## PbTi0.3626Zr0.5684V0.049Cd0.01W0.01O3 (ceramic, poled)
Measured results
piezoelectric coefficient d31: -121 pC/N